{"formula": "MgI2", "source": "experimental", "heat of fusion [kJ/mol]": 29.3}
{"formula": "Xe (solid, at triple point)", "source": "experimental", "heat of fusion [kJ/mol]": 2.313}
{"formula": "Ge", "source": "experimental", "heat of fusion [kJ/mol]": 34.75}
{"formula": "Li2B4O7", "source": "experimental", "heat of fusion [kJ/mol]": 120.4}
{"formula": "Sn (tetragonal)", "source": "experimental", "heat of fusion [kJ/mol]": 7.2}
{"formula": "H2Se", "source": "experimental", "heat of fusion [kJ/mol]": 2.5}
{"formula": "H2SeO4 (P212121, orthorhombic)", "source": "experimental", "heat of fusion [kJ/mol]": 14.4}
{"formula": "B (enthalpy term of linear free energy of melting)", "source": "experimental", "heat of fusion [kJ/mol]": 50.2}
{"formula": "ZnF2", "source": "experimental", "heat of fusion [kJ/mol]": 41.8}
{"formula": "SrF2", "source": "experimental", "heat of fusion [kJ/mol]": 30}
{"formula": "Sb2Te3", "source": "experimental", "heat of fusion [kJ/mol]": 100.1}
{"formula": "W", "source": "experimental", "heat of fusion [kJ/mol]": 52.3}
{"formula": "Ca", "source": "experimental", "heat of fusion [kJ/mol]": 8.67}
{"formula": "MnO", "source": "experimental", "heat of fusion [kJ/mol]": 59}
{"formula": "TaCl5", "source": "experimental", "heat of fusion [kJ/mol]": 41.5}
{"formula": "Cs2SO4", "source": "experimental", "heat of fusion [kJ/mol]": 40.1}
{"formula": "V (bcc, recommended value)", "source": "experimental", "heat of fusion [kJ/mol]": 21.5}
{"formula": "AlI3", "source": "experimental", "heat of fusion [kJ/mol]": 16.7}
{"formula": "Pb", "source": "experimental", "heat of fusion [kJ/mol]": 5.08}
{"formula": "Fe (Im-3m, bcc)", "source": "experimental", "heat of fusion [kJ/mol]": 13.77}
{"formula": "Se (trigonal)", "source": "experimental", "heat of fusion [kJ/mol]": 6.69}
{"formula": "N2O5 (solid)", "source": "experimental", "heat of fusion [kJ/mol]": 34.64}
{"formula": "BeAl2O4", "source": "experimental", "heat of fusion [kJ/mol]": 170}
{"formula": "Sn", "source": "experimental", "heat of fusion [kJ/mol]": 7.195}
{"formula": "Br2 (solid)", "source": "experimental", "heat of fusion [kJ/mol]": 11}
{"formula": "AlCl3", "source": "experimental", "heat of fusion [kJ/mol]": 35.4}
{"formula": "LiOH (tetragonal)", "source": "experimental", "heat of fusion [kJ/mol]": 20.96}
{"formula": "NbO", "source": "experimental", "heat of fusion [kJ/mol]": 84}
{"formula": "CO (solid)", "source": "experimental", "heat of fusion [kJ/mol]": 0.8394}
{"formula": "SiF4 (triple point, 1340 mm Hg)", "source": "experimental", "heat of fusion [kJ/mol]": 9.498}
{"formula": "Sn (white)", "source": "experimental", "heat of fusion [kJ/mol]": 7.148}
{"formula": "CO (solid)", "source": "experimental", "heat of fusion [kJ/mol]": 0.838}